compound, source, core-level binding energy [eV]
"Si ((001) face, 8.2e+14 carriers per cm³, 2p3/2, n-type, water-saturated 2x1 surface, includes surface band bending, for Si)", measured, 99.27
"Cu3BiS3 (2p3/2, after surface cleaning, for Cu)", measured, 932.23
"LiNbO3 (Mo 3d3/2, Mo5+ dopant; 0.5 mol% Mo, 7.2 mol% Zn codoped, for Mo)", measured, 234.5
"Al2O3 (1s, C 1s = 285.0 eV reference, for O)", measured, 531.4
"CuO (film, monoclinic, 2p1/2, for Cu)", measured, 954.2
"CeRu2H4 (3d5/2, relative to Fermi level, for Ce)", measured, 885.5
"CdF2 (1s, C 1s = 285.0 eV reference, for F)", measured, 684.5
"TiO2 (I41/amd, powder, anatase, 2p3/2, for Ti)", measured, 458.5
"SnO2 (3d3/2, for Sn)", measured, 494
"CsF (4s1/2, for Cs)", measured, 230.3
"FeS2 (S 2p, fitted component in leach residue, for S)", measured, 162.68
"Pt (4p3/2, for Pt)", measured, 519.5
"Zn4Si2O7(OH)2(H2O) (hemimorphite, 2p3/2, for Zn)", measured, 1022
"P (2s, from valence band top, for P)", measured, 189
"CuCl (film, γ, Cu 2p3/2, unsputtered, 500 ALD cycles, for Cu)", measured, 932.6
"Sn (3s1/2, for Sn)", measured, 884
"SnO2 (film, O 1s, lattice oxide component, ALD film, C 1s reference at 285.0 eV, for O)", measured, 530.1
"KNO3 (1s, C 1s = 285.0 eV reference, for O)", measured, 532.8
"SOCl2 (2p, solid state, for S)", measured, 168.3
"GaN (P63mc, film, wurtzite, 3d, p-type (Mg-doped), cleaved a-plane surface, relative to Fermi level, for Ga)", measured, 18.4
"CdS (powder, hexagonal, 3d5/2, for Cd)", measured, 405.28
"CdS (P63mc, film, wurtzite, 3d5/2, for Cd)", measured, 405
"PbO (4f7/2, for Pb)", measured, 137.9
"Pt (4d5/2, for Pt)", measured, 314.8
"K (2p3/2, for K)", measured, 294
"Co(OH)2 (O 1s, average of database entries, for O)", measured, 531.3
"Ag (3d5/2, for Ag)", measured, 368.5
"Si3N4 (amorphous, film, Si3N4 component in PCVD Ti-Si-N composite film, for Si)", measured, 101.62
"Fe7S8 (pyrrhotite, 2p3/2, for Fe)", measured, 707.45
"Pt (Pt 4f7/2, for Pt)", measured, 71.3
"FeS2 (Pa-3, pyrite, 2p3/2, for Fe)", measured, 707
"Cs (3p3/2, for Cs)", measured, 998